Experimental results

composition, source, density [g/cm³]
Tc (298 K), experimental, 11.4
"Bi (metallic, trigonal)", experimental, 9.76
TiC0.94, experimental, 4.93
LiNbO3 (298 K), experimental, 4.65
Pb (given as specific gravity), experimental, 11.37
Ge3Li2ZnO8 (ordered spinel), experimental, 5.11
Pb2(UO2SiO4)2(H2O)2 (kasolite), experimental, 6.5
"Pb3(SeO3)Cl4(H2O) (orlandiite, triclinic, calculated from X-ray cell)", experimental, 5.699
"Fe2O3 (R-3c, hematite, approximate specific gravity)", experimental, 5.1
TbCl3(H2O)6, experimental, 2.492
ZrC, experimental, 6.57
RuO4, experimental, 3.28
"Ti2ZrHf0.5VNb0.5 (polycrystal, bcc, as-cast, 298 K)", experimental, 6.67
CuFeS2 (chalcopyrite), experimental, 4.283
InPrTe3 (hexagonal), experimental, 7.01
Ca3(CO3)(SO4)Si(OH)6(H2O)12 (thaumasite), experimental, 1.9
Si3N4 (theoretical density), experimental, 3.18
"Rh2O3 (R-3c, corundum type)", experimental, 8.09
"NiSb (hexagonal, 298 K)", experimental, 8.74
"CsMgCl3 (P63/mmc, hexagonal, CsNiCl3 type)", experimental, 3.09
"Li2CN2 (I4/mmm, tetragonal)", experimental, 1.51
"BaCa(CO3)2 (barytocalcite, X-ray density)", experimental, 3.72
"ThB4 (P4/mbm, ThB4 type, theoretical, from lattice)", experimental, 8.45
Ca0.92Sr0.01Ce1.12La0.84Pr0.05(CO3)3F2 (parisite), experimental, 4.14
Mn3O4 (native mineral), experimental, 4.85
"AgNO3 (specific gravity 60/60 F, 289 K)", experimental, 4.352
Ca4(Al2Si2O8)3CO3 (meionite), experimental, 2.8
CuPbSO4(OH)2 (linarite), experimental, 5.4
"La4InSbSe9 (tetragonal, X-ray density from lattice parameters)", experimental, 5.971
LiAlPO4F (amblygonite), experimental, 3.02
"RbNdSiS4 (orthorhombic, calculated from X-ray cell)", experimental, 3.509
"Y3Al5O12 (garnet, Nd-doped)", experimental, 4.56